Measurements on NbN (δ) yield a density of 8.3 g/cm³.

Measurements on NbN (cubic, 298 K) yield a density of 8.47 g/cm³.

By experiment, one obtains for Bi a density of 9.78 g/cm³.

By experiment, one obtains for Al2O3 (γ) a density of 3.6 g/cm³.